Laboratory data

When Fe (Im-3m, ferrite (bcc), for C, 203 to 673 K) is measured, the activation energy of diffusion is 0.87162 eV.